{"formula": "KCN (Fm-3m, cubic, 298.15 K)", "source": "experimental", "formation enthalpy [kJ/mol]": -113.47}
{"formula": "TiS (298 K)", "source": "experimental", "formation enthalpy [kJ/mol]": -271.96}